As measured, Na2SiO3 (amorphous, for Na) is found to have an activation energy of diffusion of 18.5 kcal/mol.
As measured, U0.84Mo0.16 (γ, chemical interdiffusion, for Mo, 1123 to 1323 K) is found to have an activation energy of diffusion of 45.7 kcal/mol.
Ti (polycrystal, β, lower-energy term of two listed, for Co, 1173 to 1873 K) was studied experimentally, and its activation energy of diffusion equals 30.6 kcal/mol.
As measured, Zr0.85Ca0.15O1.85 (polycrystal, for O) is found to have an activation energy of diffusion of 30.4 kcal/mol.